Experiments find that MoSi2 (film, approximate, metal on polysilicon, sintered at 1100 C) has a resistivity of 90 μΩ cm.

Experiment gives Ag a resistivity of 1.44 μΩ cm.

Experiment gives Al (after 10% elongation at room temperature, 293 K) a resistivity of 2.65 μΩ cm.

Experiment gives Zr55Al10Cu35 (amorphous, metallic glass, 300 K) a resistivity of 256 μΩ cm.

Experiment gives Sn (I41/amd, beta (white tin)) a resistivity of 11.6 μΩ cm.

Experiment gives HfC (Fm-3m, NaCl type) a resistivity of 51.5 μΩ cm.

Experiments find that Zr (polycrystal, 973.2 K) has a resistivity of 125 μΩ cm.

Experiments find that WSi2 has a resistivity of 40 μΩ cm.

Experiments find that Pr (α, dhcp, 293 K) has a resistivity of 68 μΩ cm.

Experiment gives VC (Fm-3m, NaCl type, 2503 K) a resistivity of 320 μΩ cm.

Experiments find that Ti (673 K) has a resistivity of 119 μΩ cm.

Experiments find that Sb (printed as conductivity, 273 K) has a resistivity of 35.7 μΩ cm.

Experiment gives Cu (given as conductivity, 293 K) a resistivity of 1.67 μΩ cm.

Experiment gives ThS (cubic, 293 K) a resistivity of 20 μΩ cm.

Experiments find that U (electrical conductivity, approximate, 298 K) has a resistivity of 25 μΩ cm.

Experiments find that Ga (along b, 273 K) has a resistivity of 16.1 μΩ cm.

Experiment gives WSi2 (film, silicide contact layer, typically formed at 900-1100 C) a resistivity of 31 μΩ cm.

Experiments find that W0.75Re0.25 (polycrystal, 0.5 mm wire, 293 K) has a resistivity of 27.9 μΩ cm.

Experiments find that TaC0.75 (γ) has a resistivity of 110.8 μΩ cm.

Experiments find that Lu (293 K) has a resistivity of 58 μΩ cm.

Experiments find that Pt0.678Rh0.322 (293 K) has a resistivity of 20.8 μΩ cm.

Experiments find that Cu0.766Ni0.234 (solid solution) has a resistivity of 30 μΩ cm.

Experiment gives Cu0.854Zn0.146 (polycrystal, 85 wt% Cu, 293 K) a resistivity of 4.54 μΩ cm.

Experiments find that Pt0.826Rh0.174 (nominal Pt-10 wt% Rh, 293 K) has a resistivity of 18.4 μΩ cm.

Experiment gives Pt (1000 K) a resistivity of 35.1 μΩ cm.

Experiment gives Nd a resistivity of 64.02 μΩ cm.

Experiments find that GdB6 (ceramic, hot-pressed, extrapolated to zero porosity, 298 K) has a resistivity of 27 μΩ cm.

Experiment gives Ca (polycrystal, 80 K) a resistivity of 0.65 μΩ cm.

Experiment gives Cu (conductor-grade copper, 293 K) a resistivity of 1.75 μΩ cm.

Experiments find that Mo70Si20B10 (amorphous) has a resistivity of 245 μΩ cm.

Experiments find that Ta0.5Al0.5 (film, sputtered thin film) has a resistivity of 250 μΩ cm.

Experiments find that Au0.99Ag0.01 (1 at.% impurity dissolved in Au) has a resistivity of 2.8 μΩ cm.